| Compound | Forbidden gap (eV) |
|---|---|
| Eu3InP3 | 0.5 |
| Eu3In2P4 | 0.5 |